Reported measurements

Measurements on MoC0.48 (P63/mmc, β-Mo2C, L'3 hcp) yield a unit cell of a = 3.003 Å, c = 4.729 Å. Measurements on AlN (film, deposited film, strained) yield a unit cell of a = 3.133 Å, c = 4.941 Å.